Experimental results

BeO (reinforcement filament or whisker, from specific gravity) by measurement -> density 3 g/cm³